{"formula": "K (298 K)", "source": "measured", "standard entropy [J/(mol K)]": 63.59}
{"formula": "Mn (α, 298 K)", "source": "measured", "standard entropy [J/(mol K)]": 31.8}